Reported measurements

BeO by measurement -> heat of fusion 85 kJ/mol
NaCl (cubic) by measurement -> heat of fusion 28.2 kJ/mol
SrCl2 by measurement -> heat of fusion 15.9 kJ/mol
HgBr2 by measurement -> heat of fusion 17.91 kJ/mol
PuF3 by measurement -> heat of fusion 54 kJ/mol
CsO2 by measurement -> heat of fusion 20 kJ/mol
V2O5 by measurement -> heat of fusion 65.27 kJ/mol
Na2ZrCl6 by measurement -> heat of fusion 17 kJ/mol
Cu by measurement -> heat of fusion 12.3 kJ/mol
CaB2O4 by measurement -> heat of fusion 73.93 kJ/mol
CaB4O7 by measurement -> heat of fusion 113.4 kJ/mol
F2 (Pm-3n, β, cubic) by measurement -> heat of fusion 0.5104 kJ/mol
SO3 (β) by measurement -> heat of fusion 12.09 kJ/mol
GaI3 by measurement -> heat of fusion 16 kJ/mol
SiO2 (cristobalite) by measurement -> heat of fusion 8.51 kJ/mol
Cu by measurement -> heat of fusion 13.01 kJ/mol